{"formula": "Ho (P63/mmc, hcp, 298 K)", "source": "measured", "density [g/cm³]": 8.781}
{"formula": "Ca2(UO2)3(PO4)2(OH)4(H2O)4 (phurcalite)", "source": "measured", "density [g/cm³]": 4.03}
{"formula": "HfSi2 (orthorhombic, theoretical (X-ray) density)", "source": "measured", "density [g/cm³]": 8.03}
{"formula": "CaO (Fm-3m, lime, rock-salt)", "source": "measured", "density [g/cm³]": 3.32}